Experimental results

Experiments find that Zn4PbSiTeO10 (orthorhombic) has a unit cell of a = 6.542 Å, b = 15.624 Å, c = 8.28 Å.